Experimental results

- SmFeAsO0.85F0.15 (P4/nmm, ZrCuSiAs type): superconducting temperature (experimental) 43 K
- YBa2Cu3O7 (film, zero resistance, sputtered c-axis film on MgO, optimum deposition temperature): superconducting temperature (experimental) 91.2 K
- Pd7P3 (α, rhombohedral): superconducting temperature (experimental) 0.7 K
- NbS2: superconducting temperature (experimental) 6.2 K
- V3Si (Pm-3n, film, A15): superconducting temperature (experimental) 16.3 K
- Ba(Fe0.92Co0.08)2As2 (tetragonal): superconducting temperature (experimental) 23 K
- Nb0.253Ti0.725Ta0.021: superconducting temperature (experimental) 7.55 K
- Nb: superconducting temperature (experimental) 9.46 K
- Hg0.6Tl0.4Ba2Ca2Cu3O8 (ceramic, Hg-1223, tetragonal, nominal composition, excess oxygen, sintered 100 h in air): superconducting temperature (experimental) 124 K
- TbMo6Se8 (Chevrel phase): superconducting temperature (experimental) 5.7 K
- Nb (Im-3m, bcc): superconducting temperature (experimental) 9.1 K
- TmBa2Cu3O7 (Pmmm, 123, maximum Tc; O7-delta): superconducting temperature (experimental) 90 K
- Ta (film): superconducting temperature (experimental) 4.51 K
- Mo6S6Br2 (Chevrel): superconducting temperature (experimental) 13.8 K
- CaPb3 (Pm-3m, L1_2): superconducting temperature (experimental) 0.4 K
- La3Co4Sn13 (Pr3Rh4Sn13 type, cP40): superconducting temperature (experimental) 2.8 K
- Mo0.51Ru0.49 (50 mass% Ru): superconducting temperature (experimental) 10.6 K
- V3Sb: superconducting temperature (experimental) 0.8 K
- Ti0.55Hf0.05Nb0.40 (polycrystal, cold-rolled 80%): superconducting temperature (experimental) 9 K
- Ti0.3Nb0.6Ta0.1 (cold-drawn wire): superconducting temperature (experimental) 9.6 K
- NbO (NaCl type): superconducting temperature (experimental) 1.25 K
- YBa2Cu3O6.67 (underdoped, hole doping p = 0.12): superconducting temperature (experimental) 67 K
- Bi2CaSr2Cu2O8 (nominal phase label): superconducting temperature (experimental) 85 K
- Bi2CaSr2Cu2O8 (film, 2122, approximate, 2122 phase in multiphase films): superconducting temperature (experimental) 80 K